Values from experiment

- BaPb0.75Bi0.25O3 (monoclinic, monoclinic cell with gamma = 90.31 deg, 8 K): unit cell (lab-measured) a = 6.04 Å, b = 6.07 Å, c = 8.53 Å
- Na2CsC60 (powder, fcc, nominal composition, sample 2): unit cell (lab-measured) a = 14.18 Å
- Rb2Pt(CN)4Br2: unit cell (lab-measured) a = 7.28 Å, b = 9.27 Å, c = 8.96 Å
- ThZn4 (I4/mmm, BaAl4 type): unit cell (lab-measured) a = 4.26 Å, c = 10.4 Å